Laboratory data

When TiO2 (P42/mnm, rutile, to α-PbO2 structure, static compression, approximate) is measured, the transition pressure is 7 GPa. When RbBr (Fm-3m, NaCl type, to CsCl type (coordination 6 to 8)) is measured, the transition pressure is 0.4 GPa. When YbS (isostructural (isomorphic) transition) is measured, the transition pressure is 10 GPa. When P (to bcc, 300 K) is measured, the transition pressure is 280 GPa.